Reported measurements

By experiment, one obtains for MgCO3(H2O)5 (at 589 nm, lansfordite, greatest principal value) a refractive index of 1.5. Measurements on Mg2SiO4 (at 589 nm, least principal value) yield a refractive index of 1.6. Measurements on KNO3 (Pnma, at 589 nm, orthorhombic, middle principal value) yield a refractive index of 1.5. By experiment, one obtains for Al2(SO4)(OH)4(H2O)7 (at 589 nm, aluminite, Green River specimen, greatest principal value) a refractive index of 1.5. Measurements on GaAs (at 4300 nm) yield a refractive index of 3.4. By experiment, one obtains for Li2Si2O5 (amorphous, at 589 nm) a refractive index of 1.5. By experiment, one obtains for Ca2Al4Si12O32(H2O)10 (P21/m, at 589 nm, goosecreekite, middle principal value) a refractive index of 1.5. By experiment, one obtains for ZrO2 (P21/c, at 589 nm, baddeleyite, greatest principal value) a refractive index of 2.2.